{"formula": "Nd (β)", "source": "measured", "melting point [°C]": 1015}
{"formula": "Th3Al2 (congruent)", "source": "measured", "melting point [°C]": 1301}
{"formula": "NaSn16Pb2SbTe20 (polycrystal, cubic)", "source": "measured", "melting point [°C]": 820}
{"formula": "ZnO (P63mc, wurtzite)", "source": "measured", "melting point [°C]": 2000}
{"formula": "Cu2HgSnSe4 (congruent)", "source": "measured", "melting point [°C]": 697}
{"formula": "MnSi (P213, B20, congruent)", "source": "measured", "melting point [°C]": 1276}
{"formula": "TiC (cubic (A1))", "source": "measured", "melting point [°C]": 3160}
{"formula": "Zn3As2 (under pressure)", "source": "measured", "melting point [°C]": 1015}